Measured properties

## Tl (calorimetric, 11.5 K)
Experimental results
Debye temperature: 84 K

## Zr (mostly from low-temperature calorimetry)
Experimental results
Debye temperature: 291 K

## Sr8Ga16Si30 (Pm-3n, clathrate type-I, calorimetric)
Experimental results
Debye temperature: 370 K

## HfRh (annealed 3 h at 1600 C, calorimetric)
Experimental results
Debye temperature: 270 K

## B (from measurements near half the Debye temperature)
Experimental results
Debye temperature: 1220 K

## Be (from specific heat between half and 1.5 times theta, calorimetric)
Experimental results
Debye temperature: 900 K

## PbSe (Fm-3m, halite)
Experimental results
Debye temperature: 150 K

## Ti0.27V0.73 (β (bcc), from measured elastic constants by VRH averaging, elastic)
Experimental results
Debye temperature: 369 K